Laboratory data

formula	saturation moment per atom (experimental) [μB]
MnP (Pnma, MnP type)	0.65
Au2MnAl	0.78
YFe11Ti (I4/mmm, ThMn12 type, 4.2 K)	1.5
Nd3Co6Ni7B2	0.72